Reported measurements

As measured, TiTaO4 (P42/mnm, rutile type) is found to have a unit cell of a = 4.689 Å, c = 3.07 Å.
As measured, Nd0.5Sr0.45Na0.05MnO3 (polycrystal, orthorhombic perovskite, Pbnm, 300 K) is found to have a unit cell of a = 5.464 Å, b = 5.46 Å, c = 7.648 Å.
As measured, Cs2Co2(MoO4)3 (langbeinite type, orthorhombic) is found to have a unit cell of a = 10.832 Å, b = 10.829 Å, c = 10.83 Å.
Tb3Fe27.0Cr2.0H2.8 (powder) was studied experimentally, and its unit cell equals a = 10.614 Å, b = 8.537 Å, c = 9.676 Å.
ZrOs2 (P63/mmc, C14) was studied experimentally, and its unit cell equals a = 5.2 Å, c = 8.53 Å.
Tl6CuAs16S40 (imhofite) was studied experimentally, and its unit cell equals a = 8.77 Å, b = 24.51 Å, c = 11.44 Å.
As measured, La2O3 (Ia-3, Mn2O3 type, low-temperature form) is found to have a unit cell of a = 11.4 Å.
Y2FeBe2Si2O10 (gadolinite-(Y)) was studied experimentally, and its unit cell equals a = 4.747 Å, b = 7.544 Å, c = 9.931 Å.
PrB6 (polycrystal) was studied experimentally, and its unit cell equals a = 4.132 Å.
As measured, Pb2Pd(SeO3)2Cl2 (monoclinic) is found to have a unit cell of a = 8.378 Å, b = 5.255 Å, c = 13.157 Å.
NaCdIn2(PO4)3 (monoclinic) was studied experimentally, and its unit cell equals b = 12.959 Å.
Hg2Br2 (I4/mmm, β, Hg2Cl2 type) was studied experimentally, and its unit cell equals a = 4.666 Å, c = 11.133 Å.
Pr0.7Sr0.3Co0.2Fe0.4Al0.4O3 (ceramic, cubic perovskite, oxygen content 3-delta, 298 K) was studied experimentally, and its unit cell equals a = 3.81 Å.
As measured, SiC (3C) is found to have a unit cell of a = 4.357 Å.
As measured, NbS2 (hexagonal, three-layer) is found to have a unit cell of a = 3.33 Å, c = 17.81 Å.
As measured, Al8Mg3FeSi6 (hexagonal) is found to have a unit cell of a = 6.62 Å, c = 7.92 Å.
As measured, Ca2Ce3(GeO4)3Cl (P63/m, apatite) is found to have a unit cell of a = 9.467 Å, c = 6.999 Å.
FeSb2 (marcasite type) was studied experimentally, and its unit cell equals b = 5.83 Å.
Rb3SiF7 (P4/mbm, K3SiF7 type) was studied experimentally, and its unit cell equals a = 7.959 Å, c = 5.823 Å.
As measured, Pr2Ti2O7 (monoclinic, 298 K) is found to have a unit cell of a = 12.996 Å, b = 7.704 Å, c = 5.485 Å.
CePdIn (P-62m, Fe2P type) was studied experimentally, and its unit cell equals a = 7.698 Å, c = 4.079 Å.
TiCo2 (TiCo2(h), hexagonal) was studied experimentally, and its unit cell equals c = 15.392 Å.
Cs3ZnI4NO3 (Pnma setting) was studied experimentally, and its unit cell equals a = 10.114 Å, b = 11.601 Å, c = 14.29 Å.
As measured, Cs2MnNiF6 (R-3m, 12L elpasolite, Cs2NaCrF6 type) is found to have a unit cell of a = 6.201 Å, c = 29.99 Å.